Measurements on Al2O3 (film, grown by anodic oxidation) yield a static permittivity of 8.
By experiment, one obtains for SrTiO3 (film, ALD film, after annealing) a static permittivity of 180.
Measurements on MgF2 (polycrystal, hot-pressed, at 8.5-12 GHz) yield a static permittivity of 5.1.
By experiment, one obtains for PrTiNbO6 (Pnma, ceramic, aeschynite, at microwave frequency) a static permittivity of 53.
By experiment, one obtains for BaTi0.9625Zr0.0375O3 (at 1 kHz) a static permittivity of 1322.
Measurements on BeO (ceramic, at 10 MHz) yield a static permittivity of 7.
By experiment, one obtains for Pb0.92La0.08(Zr0.8Ti0.2)0.98O3 (ceramic, fired at 1370 C, after 4 kV/mm DC treatment, 298 K) a static permittivity of 2338.
By experiment, one obtains for PrBi4Ti3FeO15 (298 K) a static permittivity of 175.